[experimental] Tl5Te3 (In5Bi3 type, shorter bonds of compressed TlTe6 octahedron, for Tl-Te): bond length = 3.15 Å
[experimental] Mn8O10Cl3 (I4/mmm, tetragonal, Mn(3) site, MnO6 octahedron, mean, for Mn-O, 298 K): bond length = 2.02 Å
[experimental] Ca2PO4Cl (Pbcm, average, Ca on Cs site, for Ca-O): bond length = 2.5 Å
[experimental] Al9Mn3Si (P63/mmc, β (hP26), for Si-Al): bond length = 2.66 Å
[experimental] CaHAsO4(H2O)3 (average, As to non-hydroxyl O, for As-O): bond length = 1.68 Å
[experimental] Pb2O3 (monoclinic, Pb(IV)-O, mean, for Pb-O): bond length = 2.18 Å
[experimental] NaCa2Al4(CO3)4(OH)8Cl (P4/nmm, tunisite, shortest of three Ca-O distances, for Ca-O): bond length = 2.346 Å
[experimental] MnS (four-coordinate structure, for Mn-S): bond length = 2.43 Å
[experimental] PuBr3 (Cmcm, PuBr3 type, two shortest of eight bonds, for Pu-Br): bond length = 3.06 Å
[experimental] Ca3Al2(SiO4)3 (grossular, mean over octahedral site, for Al-O): bond length = 1.93 Å
[experimental] Zn3(BO3)2 (C2/c, monoclinic, B(2)-O(5), for B-O): bond length = 1.394 Å
[experimental] MgLa (Pm-3m, CsCl type, for Mg-La): bond length = 3.43 Å
[experimental] Ga0.26In0.74As0.58P0.42 (for Ga-P): bond length = 2.4 Å
[experimental] CsH (for Cs-H): bond length = 3.195 Å
[experimental] GaK2NaP2 (Ibam, for Ga-P): bond length = 2.462 Å
[experimental] Ho (for Ho-Ho, 298 K): bond length = 3.49 Å